As measured, NaAlSi3O8 (low albite, x2 parallel to b, x1 perpendicular to b and c) is found to have an elastic constant C36 of -9.8 GPa.